Laboratory data

## NaMnF3 (Pnma, orthorhombic)
Experimental results
Néel temperature: 67 K

## Ce3Pd20Si6 (Fm-3m, Cr23C6 type, transition presumed antiferromagnetic, sample dependent)
Experimental results
Néel temperature: 0.17 K

## DyCoO3 (Pnma, GdFeO3 type, canted antiferromagnetic order of Dy moments)
Experimental results
Néel temperature: 3.6 K

## Pb2Sr2GdCu3O8 (Gd sublattice ordering)
Experimental results
Néel temperature: 2.3 K

## EuSe (zero field)
Experimental results
Néel temperature: 4.6 K

## LaMnO3 (orthorhombic perovskite, A-type layered order)
Experimental results
Néel temperature: 120 K

## MnAl2O4 (Fd-3m, spinel, 6% Mn on B site)
Experimental results
Néel temperature: 40 K

## Ba7CuFe6F34 (C2/m)
Experimental results
Néel temperature: 8.7 K

## Rb2CoF4
Experimental results
Néel temperature: 102.96 K

## ErNi2B2C
Experimental results
Néel temperature: 7 K

## NiTa3S6
Experimental results
Néel temperature: 120 K

## TmFeO3 (orthoferrite)
Experimental results
Néel temperature: 632 K

## Mn (α)
Experimental results
Néel temperature: 95 K

## Pr0.6Ca0.4MnO3 (perovskite, CE-type, on cooling)
Experimental results
Néel temperature: 170 K

## CuFe0.98Al0.02O2 (delafossite, paramagnetic to sinusoidal incommensurate collinear phase)
Experimental results
Néel temperature: 14 K

## Rb2NiF4
Experimental results
Néel temperature: 90 K

## DyFeO3 (orthorhombic, Fe sublattice ordering, hydrothermal sample)
Experimental results
Néel temperature: 645 K

## Gd2CuO4 (T', ordering of Gd sublattice, not Cu)
Experimental results
Néel temperature: 6.5 K

## Ce3TiBi5
Experimental results
Néel temperature: 5 K

## Ce2O3 (hexagonal)
Experimental results
Néel temperature: 6 K

## CeIn3 (Pm-3m, AuCu3 type)
Experimental results
Néel temperature: 10.4 K

## Fe (Fm-3m, γ (fcc), γ-iron precipitates in copper)
Experimental results
Néel temperature: 67 K

## Fe0.9Co0.1Si (P213, B20, helimagnetic ordering temperature)
Experimental results
Néel temperature: 11 K

## FeP (Pnma, MnP type, double-helix order)
Experimental results
Néel temperature: 125 K

## Nb2Co4O9 (approximate)
Experimental results
Néel temperature: 30 K

## Fe2O3 (α, canted)
Experimental results
Néel temperature: 958 K

## FeTiO3 (R-3, ilmenite)
Experimental results
Néel temperature: 56 K

## K2FeF5(H2O) (approximate value)
Experimental results
Néel temperature: 1 K

## NiO (approximate value)
Experimental results
Néel temperature: 525 K

## YFe6Ge6
Experimental results
Néel temperature: 477 K

## Cs2Cu2Mo3O12 (approximate, nearly field independent at low fields)
Experimental results
Néel temperature: 1.8 K

## Ca2EuRuO6 (double perovskite)
Experimental results
Néel temperature: 18 K